Laboratory data

## CeSF (P4/nmm, powder, PbFCl type)
Experimental results
unit cell: c = 6.94 Å

## Fe(PO4)(H2O)2 (strengite)
Experimental results
unit cell: a = 10.05 Å, b = 9.8 Å, c = 8.65 Å

## Cu8SiS6 (orthorhombic)
Experimental results
unit cell: c = 9.768 Å

## La3Ni2B2N3 (tetragonal)
Experimental results
unit cell: a = 3.729 Å

## FeAsS (arsenopyrite type, 298 K)
Experimental results
unit cell: c = 5.792 Å

## Zr0.5Nb0.5C (before irradiation)
Experimental results
unit cell: a = 4.575 Å

## Pr(PO3)3 (orthorhombic)
Experimental results
unit cell: a = 11.29 Å, b = 8.641 Å, c = 7.372 Å

## CrTaO4 (P42/mnm, C4 (rutile) type)
Experimental results
unit cell: a = 4.64 Å, c = 3.02 Å

## La2Ca2MnO7 (R-3, powder, trigonal)
Experimental results
unit cell: a = 5.622 Å, c = 17.316 Å

## PbSO4 (anglesite, orthorhombic)
Experimental results
unit cell: a = 6.959 Å

## NiGa (Pm-3m, B2)
Experimental results
unit cell: a = 2.87 Å

## La1.6Ba0.4CuO4 (tetragonal 214)
Experimental results
unit cell: a = 3.79 Å, c = 13.21 Å

## TiAl2 (orthorhombic, in two-phase Ti-62at.%Al alloy)
Experimental results
unit cell: b = 3.99 Å, c = 4.12 Å

## KN2H3BH3 (298 K)
Experimental results
unit cell: a = 6.721 Å, b = 5.893 Å, c = 5.778 Å

## PdTe2 (P-3m1, Cd(OH)2 (C6) type)
Experimental results
unit cell: a = 4.035 Å, c = 5.129 Å

## XeF2 (body-centered tetragonal)
Experimental results
unit cell: a = 4.32 Å, c = 6.99 Å

## Th7S12 (P63/m, Th7S12 type, S/Th = 1.71)
Experimental results
unit cell: a = 11.063 Å, c = 3.991 Å

## LiMn4HSi5O15 (lithium-hydrorhodonite)
Experimental results
unit cell: a = 7.53 Å, b = 11.736 Å, c = 6.71 Å

## AgGaSiSe4 (orthorhombic, 180 K)
Experimental results
unit cell: b = 7.115 Å, c = 12.376 Å

## HfV2 (hydrogen-free compound)
Experimental results
unit cell: a = 7.37 Å

## SmRh3B2 (P6/mmm, CeCo3B2 type)
Experimental results
unit cell: a = 5.437 Å, c = 3.09 Å

## LuPtSn (P-62m, Fe2P type)
Experimental results
unit cell: a = 7.382 Å, c = 3.902 Å

## LuCrB4 (298 K)
Experimental results
unit cell: c = 3.407 Å

## H3PO3 (15 K)
Experimental results
unit cell: a = 7.166 Å, b = 12.013 Å, c = 6.743 Å

## EuF2 (Fm-3m, fluorite, 298 K)
Experimental results
unit cell: a = 5.8 Å

## GeSe0.6Te0.4 (hexagonal, 421 K)
Experimental results
unit cell: a = 3.86 Å, c = 15.86 Å

## Rb2GaF5
Experimental results
unit cell: a = 7.49 Å, b = 5.77 Å, c = 11.96 Å

## W (Pm-3n, β, A15, 293 K)
Experimental results
unit cell: a = 5.049 Å

## AuCd (β, cP2)
Experimental results
unit cell: a = 3.33 Å

## Co2VAl (L2_1/B2, partial B2 disorder)
Experimental results
unit cell: a = 5.77 Å

## K2BaSnS4 (trigonal, 153 K)
Experimental results
unit cell: a = 25.419 Å, c = 7.497 Å

## GdCa4O(BO3)3
Experimental results
unit cell: b = 16.028 Å